Measured properties

Task: give the experimental result for NH4CoF3 (for Co, 298 K).
Answer: effective paramagnetic moment 4.2 μB

Q: What effective paramagnetic moment has been measured for RuO2 (for Ru, 298 K)?
A: 0.62 μB.

Q: What effective paramagnetic moment has been measured for TmPdSb (F-43m, MgAgAs type, for Tm)?
A: 8.1 μB.

Task: give the experimental result for Dy2O2SO4 (powder, Curie-Weiss fit below 40 K, for Dy).
Answer: effective paramagnetic moment 7.3 μB

Task: give the experimental result for Rh2O3 (from susceptibility, for Rh).
Answer: effective paramagnetic moment 0.4 μB

Task: give the experimental result for DyCo2Ge2 (for Dy).
Answer: effective paramagnetic moment 10 μB

Q: What effective paramagnetic moment has been measured for Tb2(SO4)3(H2O)8 (from room-temperature susceptibility, Curie law without Weiss constant, for Tb, 298 K)?
A: 9.6 μB.

Task: give the experimental result for NpNi2 (Fd-3m, MgCu2 type, for Np).
Answer: effective paramagnetic moment 2.3 μB